Measured properties

NH4Cl (solid, 250 K) was studied experimentally, and its elastic constant C12 equals 7.09 GPa.